composition & method & melting point [°C] \\
\hline
ThN (fcc) & experiment & 2820 \\
K2SO4 (arcanite) & experiment & 1069 \\
Cu (fcc, oxygen-free copper) & experiment & 1083 \\
HfO2 & experiment & 2900 \\
Re2Si & experiment & 1810 \\
H3PO4 & experiment & 42.3 \\
Fe2B & experiment & 1389 \\
Na2SO4(H2O)10 (incongruent, dissolves in own water of hydration) & experiment & 32 \\
K2Hg3Sn2S8 (incongruent, approximate) & experiment & 545 \\
BeAl2O4 (Pnma, chrysoberyl, Cr-doped) & experiment & 1870 \\
BaAl2O4 (congruent) & experiment & 1815 \\
Al & experiment & 657 \\
BeCl2 (reported values disagree) & experiment & 416 \\
SiO2 (in air) & experiment & 1728 \\
SiO2 (quartz, metastable melting) & experiment & 1410 \\
KBr & experiment & 750 \\
Al2TiO5 & experiment & 1890 \\
MnO (manganosite) & experiment & 1850 \\
ZrPd & experiment & 1600 \\
SmI2 & experiment & 520 \\
Al2O3 (R-3c, α (corundum), approximate) & experiment & 2050 \\
Na2Ca2Si2O7 (approximate) & experiment & 1450 \\
ZnBr2 (rhombic) & experiment & 394 \\
SiH3I & experiment & -57 \\